[measured] LiF (cubic, 298 K): elastic constant C44 = 63.2 GPa
[measured] V: elastic constant C44 = 46 GPa
[measured] Bi (trigonal, adiabatic, 298 K): elastic constant C44 = 11.2 GPa
[measured] Fe2O3 (hematite, natural crystal, slightly imperfect): elastic constant C44 = 85.3 GPa
[measured] GaN (P63mc, film, wurtzite, on sapphire): elastic constant C44 = 109 GPa
[measured] (NH4)2SO4 (orthorhombic, 293 K): elastic constant C44 = 10.25 GPa
[measured] ZnS (cubic, constant E, 298 K): elastic constant C44 = 46.13 GPa
[measured] Na (low reliability, 299 K): elastic constant C44 = 4.19 GPa
[measured] Zn (hexagonal, adiabatic, 670 K): elastic constant C44 = 26.67 GPa
[measured] ZnSe (cubic, 300 K): elastic constant C44 = 39.84 GPa
[measured] Ni2MnGa (Fm-3m, L2_1 austenite, near-stoichiometric, 300 K): elastic constant C44 = 103 GPa
[measured] Au (cubic, 296.5 K): elastic constant C44 = 42 GPa
[measured] SrO (298 K): elastic constant C44 = 55.6 GPa
[measured] SiC (constants of hexagonal form): elastic constant C44 = 168 GPa
[measured] GaP: elastic constant C44 = 70 GPa
[measured] CsGa(SeO4)2(H2O)12 (alum): elastic constant C44 = 7.56 GPa
[measured] Te (trigonal, 298 K): elastic constant C44 = 32.7 GPa
[measured] C (Fd-3m, diamond, 12C isotope (100%)): elastic constant C44 = 578.3 GPa
[measured] Ag: elastic constant C44 = 46.1 GPa
[measured] H2O (ice, adiabatic, 257 K): elastic constant C44 = 3.19 GPa
[measured] Ti (hcp): elastic constant C44 = 46.7 GPa
[measured] MgGa2O4 (Fd-3m, spinel, 295 K): elastic constant C44 = 130 GPa
[measured] GaP (F-43m, zincblende, 300 K): elastic constant C44 = 70.3 GPa
[measured] Cr (adiabatic, 500 K): elastic constant C44 = 98.7 GPa
[measured] CaSO4 (anhydrite): elastic constant C44 = 32.5 GPa
[measured] GeO2 (amorphous, 296 K): elastic constant C44 = 18.28 GPa
[measured] Al2O3: elastic constant C44 = 146.8 GPa
[measured] Fe2SiO4 (300 K): elastic constant C44 = 32.4 GPa
[measured] Si3N4 (ceramic, β, single-crystal constants from X-ray elastic constants via Kröner model, pressureless sintered): elastic constant C44 = 106 GPa
[measured] Co (hcp): elastic constant C44 = 75.5 GPa
[measured] NaF (Fm-3m, rocksalt): elastic constant C44 = 28.1 GPa
[measured] NaF (cubic): elastic constant C44 = 28.2 GPa